{"formula": "RbCrF3 (I4/mcm, tetragonal distorted perovskite)", "source": "measured", "unit cell": "a = 6.149 Å, c = 8.088 Å"}
{"formula": "Rh0.286Se0.714 (Pa-3, pyrite (C2))", "source": "measured", "unit cell": "a = 5.985 Å"}
{"formula": "Pt3Ti (Pm-3m, L1_2, 298 K)", "source": "measured", "unit cell": "a = 3.898 Å"}
{"formula": "LuMnO3 (GdFeO3 type, Pbnm setting)", "source": "measured", "unit cell": "a = 5.19 Å, b = 5.785 Å, c = 7.282 Å"}